Values from experiment

[measured] CsCl (Pm-3m, CsCl type, adiabatic, 298 K): elastic constant C12 = 8.82 GPa
[measured] Tl (75 K): elastic constant C12 = 37 GPa
[measured] KH2PO4 (tetragonal, 293 K): elastic constant C12 = -4.9 GPa
[measured] MgAl2O4 (Fd-3m, spinel, 298 K): elastic constant C12 = 155.4 GPa
[measured] CdS (hexagonal, 293 K): elastic constant C12 = 44.7 GPa
[measured] RbCl (Fm-3m, rocksalt): elastic constant C12 = 6 GPa
[measured] Ru (P63/mmc, hcp, adiabatic, 298 K): elastic constant C12 = 187.8 GPa
[measured] Fe3O4 (magnetite, 298 K): elastic constant C12 = 104 GPa
[measured] ZnS (cubic): elastic constant C12 = 65 GPa
[measured] Cu0.969Al0.031 (α, adiabatic, 298 K): elastic constant C12 = 122 GPa
[measured] MgSO4(H2O)7 (orthorhombic, 298 K): elastic constant C12 = 17.4 GPa
[measured] Pd (Fm-3m, fcc, 298 K): elastic constant C12 = 176 GPa
[measured] Fe3Si (Fm-3m, DO3): elastic constant C12 = 156.27 GPa
[measured] KCl: elastic constant C12 = 6.4 GPa
[measured] Ge (cubic, adiabatic, 298 K): elastic constant C12 = 48 GPa
[measured] CeB6 (Pm-3m, CsCl-type): elastic constant C12 = 16 GPa
[measured] Mg2Sn (300 K): elastic constant C12 = 20.8 GPa
[measured] Ti0.6821Nb0.2460Ta0.0361Zr0.0358 (Im-3m, β (bcc), composition converted from wt%): elastic constant C12 = 104.2 GPa
[measured] C (cubic covalent crystal): elastic constant C12 = 125 GPa
[measured] (ZrO2)0.821(Y2O3)0.179 (cubic): elastic constant C12 = 110.8 GPa
[measured] Co (P63/mmc, hcp, 298 K): elastic constant C12 = 165 GPa
[measured] Al (adiabatic, 0 K): elastic constant C12 = 61.9 GPa
[measured] GdB6 (200 K): elastic constant C12 = 51 GPa
[measured] MnO (Fm-3m, NaCl structure): elastic constant C12 = 110 GPa